Laboratory data

compound, source, unit cell
"(SnSe)1.15(V1.42Se2)4 (film, SnSe sublattice of misfit layer compound)", lab-measured, a = 5.917 Å
"HfAu2 (I4/mmm, MoSi2 type)", lab-measured, a = 3.52 Å